When Bi (in tension) is measured, the Young's modulus is 31.7 GPa.